Values from experiment

As measured, AuAgTe4 (sylvanite, mean, range 102-203, natural mineral) is found to have a Vickers hardness of 144 kgf/mm². As measured, RbTiOPO4 (50 g load, along [100]) is found to have a Vickers hardness of 640 kgf/mm². Ti0.889Mo0.111 (Ti-20 wt% Mo alloy, 500 gf load, 298 K) was studied experimentally, and its Vickers hardness equals 278 kgf/mm². K2Cu3FeS4 (murunskite, tetragonal, average, natural mineral) was studied experimentally, and its Vickers hardness equals 109 kgf/mm².